{"formula": "Mg (273 to 373 K)", "source": "experimental", "linear thermal expansion coefficient [10⁻⁶/K]": 24.3}
{"formula": "Mn (cubic (complex), 298 K)", "source": "experimental", "linear thermal expansion coefficient [10⁻⁶/K]": 22}
{"formula": "Gd (α (hcp), 373 K)", "source": "experimental", "linear thermal expansion coefficient [10⁻⁶/K]": 9.4}
{"formula": "Ca(OH)2 (portlandite, in the basal plane, 298 K)", "source": "experimental", "linear thermal expansion coefficient [10⁻⁶/K]": 9.8}
{"formula": "Ag (293 to 473 K)", "source": "experimental", "linear thermal expansion coefficient [10⁻⁶/K]": 19.8}
{"formula": "Os (P63/mmc, hcp, in the basal plane, 323 K)", "source": "experimental", "linear thermal expansion coefficient [10⁻⁶/K]": 4}
{"formula": "BaS (298 to 1273 K)", "source": "experimental", "linear thermal expansion coefficient [10⁻⁶/K]": 12}
{"formula": "Ta (bcc, 298 K)", "source": "experimental", "linear thermal expansion coefficient [10⁻⁶/K]": 6.6}
{"formula": "Os (P63/mmc, hcp, in the basal plane, 298 K)", "source": "experimental", "linear thermal expansion coefficient [10⁻⁶/K]": 3.9}
{"formula": "SiO2 (amorphous, film, CVD oxide)", "source": "experimental", "linear thermal expansion coefficient [10⁻⁶/K]": 1.5}
{"formula": "Lu (along a, 147.8 K)", "source": "experimental", "linear thermal expansion coefficient [10⁻⁶/K]": 7.74}
{"formula": "C (diamond, 800 K)", "source": "experimental", "linear thermal expansion coefficient [10⁻⁶/K]": 3.7}
{"formula": "TiB (ceramic, nanostructured, hot-pressed)", "source": "experimental", "linear thermal expansion coefficient [10⁻⁶/K]": 7.2}
{"formula": "Y2O3 (Ia-3, C-type rare earth, approximate, common value for several rare-earth oxides, 298 to 933 K)", "source": "experimental", "linear thermal expansion coefficient [10⁻⁶/K]": 8.1}
{"formula": "(ZrO2)0.92(Y2O3)0.08 (ceramic, 298 to 1273 K)", "source": "experimental", "linear thermal expansion coefficient [10⁻⁶/K]": 9.7}
{"formula": "Al18B4O33 (orthorhombic, along whisker axis)", "source": "experimental", "linear thermal expansion coefficient [10⁻⁶/K]": 1.9}
{"formula": "Si (798 K)", "source": "experimental", "linear thermal expansion coefficient [10⁻⁶/K]": 4.14}
{"formula": "C (Fd-3m, diamond, type IIA)", "source": "experimental", "linear thermal expansion coefficient [10⁻⁶/K]": 1.2}
{"formula": "PbS (298 K)", "source": "experimental", "linear thermal expansion coefficient [10⁻⁶/K]": 20.4}
{"formula": "TiO2 (I41/amd, anatase, along c, 298 K)", "source": "experimental", "linear thermal expansion coefficient [10⁻⁶/K]": 7.6}
{"formula": "ZrO2 (monoclinic, 298 to 1353 K)", "source": "experimental", "linear thermal expansion coefficient [10⁻⁶/K]": 8}
{"formula": "CaMoO4 (I41/a, powder, scheelite, along c, 298 to 1273 K)", "source": "experimental", "linear thermal expansion coefficient [10⁻⁶/K]": 22.8}
{"formula": "Ba6.2Si46 (Pm-3n, type-I clathrate, 300 to 873 K)", "source": "experimental", "linear thermal expansion coefficient [10⁻⁶/K]": 10}
{"formula": "Zr (along c, 873 K)", "source": "experimental", "linear thermal expansion coefficient [10⁻⁶/K]": 14.5}
{"formula": "BaYCo1.6Fe0.4O6 (oxygen-deficient (O6-δ), average including chemical expansion, 303 to 1173 K)", "source": "experimental", "linear thermal expansion coefficient [10⁻⁶/K]": 18}
{"formula": "Ni (293 K)", "source": "experimental", "linear thermal expansion coefficient [10⁻⁶/K]": 13.4}
{"formula": "Rb (body-centered cubic)", "source": "experimental", "linear thermal expansion coefficient [10⁻⁶/K]": 90}
{"formula": "H2O (ice Ih, approximate, nearly isotropic, 273 K)", "source": "experimental", "linear thermal expansion coefficient [10⁻⁶/K]": 50}
{"formula": "BaZr0.7Ce0.2Y0.1O3 (hydrated, O3-delta)", "source": "experimental", "linear thermal expansion coefficient [10⁻⁶/K]": 15}
{"formula": "SrTiO3 (cubic, 298 K)", "source": "experimental", "linear thermal expansion coefficient [10⁻⁶/K]": 10.8}
{"formula": "Tl (293 K)", "source": "experimental", "linear thermal expansion coefficient [10⁻⁶/K]": 28.8}
{"formula": "Al2O3 (R-3c, ceramic, α, 99.9% pure, grain size 1-6 um, density 3.96 g/cm3, 298 to 1273 K)", "source": "experimental", "linear thermal expansion coefficient [10⁻⁶/K]": 8.3}